Ca2Mn(AsO4)2(H2O)2 (P21/c, brandtite, calculated from X-ray cell) by measurement -> density 3.7 g/cm³
In1.8Sb0.2S3 (trigonal, γ-In2S3 type) by measurement -> density 4.8 g/cm³
KAlSiO4 (synthetic, orthorhombic, 293 K) by measurement -> density 2.6 g/cm³
Ca(IO3)2 (lautarite) by measurement -> density 4.5 g/cm³
CaAl2Si4O12(H2O)6 (chabazite) by measurement -> density 2.1 g/cm³
Mn3Cr2Ge3O12 (Ia-3d, garnet) by measurement -> density 5.197 g/cm³
NaV2O5 (Pmn21, α', directly measured density) by measurement -> density 3.42 g/cm³
Mg1.11Si1.89H2.22O6 (P-31m, phase D, synthesized at 20 GPa) by measurement -> density 3.5 g/cm³
Sb2S3 (orthorhombic) by measurement -> density 4.642 g/cm³
Pb6(Te2O10)(CO3)Cl2(H2O) (thorneite, monoclinic, calculated from X-ray cell) by measurement -> density 6.829 g/cm³
Na3Fe(SO4)3(H2O)3 (trigonal) by measurement -> density 2.5 g/cm³
SiO2 (α-quartz (high-temperature form)) by measurement -> density 2.52 g/cm³
PdSi (Pnma, MnP type) by measurement -> density 7.693 g/cm³
Li4SnSe4 (orthorhombic, calculated from X-ray cell) by measurement -> density 3.791 g/cm³
CuS (covelline, natural mineral, specific gravity) by measurement -> density 4.6 g/cm³
TlH2PO4 (C2/m, I (paraelectric, monoclinic)) by measurement -> density 4.752 g/cm³
Ca2Al(OH)6Cl(H2O)2 (R-3c, Friedel's salt) by measurement -> density 2.11 g/cm³
Sb (initial density of shock-wave samples) by measurement -> density 6.695 g/cm³
Cu1.4Te (P4/nmm, rickardite, directly measured, natural mineral) by measurement -> density 7.54 g/cm³
NaBe4SbO7 (P63mc, swedenborgite) by measurement -> density 4.285 g/cm³
SiO2 (α-tridymite) by measurement -> density 2.28 g/cm³
K2(UO2)2(AsO4)2(H2O)6 (abernathyite, given as specific gravity) by measurement -> density 3.3 g/cm³
Lu (given as specific gravity, 293 K) by measurement -> density 9.841 g/cm³
NiFe2O4 (trevorite, cubic) by measurement -> density 5.37 g/cm³